Values from experiment

Researchers measured LiTaO3 (small-signal, along a, 298 K) and found that its static permittivity is 51.
When InSb is measured, the static permittivity is 17.5.